formula & method & thermal conductivity [W/(m K)] \\
\hline
GdB6 (ceramic, 293 K) & experiment & 21 \\
MgO (ceramic, 1673 K) & experiment & 6.3 \\
Fe0.999Ni0.001Si2 (Cmce, polycrystal, β, 98.3% dense, arc-melted and heat-treated, 300 K) & experiment & 8.25 \\
Ba0.7Sr0.3TiO3 (ceramic) & experiment & 4.4 \\
Bi2S3 (lattice part, 500 K) & experiment & 0.5 \\
InSe (γ, in the basal plane) & experiment & 8.5 \\
BeO (refractory material, 873.2 K) & experiment & 61 \\
LiSrGaF6 (Cr-doped laser crystal, along c, 298 K) & experiment & 3.6 \\
Ba8Ga16Si30 (1.4e+21 carriers per cm³, lattice part, 298 K) & experiment & 1 \\
P (yellow) & experiment & 0.236 \\
SiC (polycrystal, chemical vapour composite, beta-SiC seeded with alpha-SiC grains, 298 K) & experiment & 200 \\
Bi0.5Sb1.5Te3 (polycrystal, p-type, nanograined, ball-milled and hot-pressed, 298 K) & experiment & 0.9 \\
SiO2 (quartz, along c, 300 K) & experiment & 10.8 \\
Fe2SiO4 (1073 K) & experiment & 2 \\
Ni (polycrystal, hot isostatically pressed powder) & experiment & 90 \\
W (bcc, 298 K) & experiment & 173 \\
Ca3Al2Si3O12 (polycrystal, grossularite garnet, 298 K) & experiment & 5.48 \\
H2O (ice) & experiment & 2.1 \\
AlAs (300 K) & experiment & 84 \\
HfB2 (1300 K) & experiment & 60.04 \\
Al (173 K) & experiment & 232 \\
ThO2 (300 K) & experiment & 13 \\
NbB2 (1300 K) & experiment & 23.5 \\
PbTe (cubic, 250 K) & experiment & 2.5 \\